Measured properties

[measured] Si (for As, 1373 to 1623 K): activation energy of diffusion = 4.2 eV
[measured] LiNbO3 (for Yb, along c, 1203 to 1403 K): activation energy of diffusion = 1.5 eV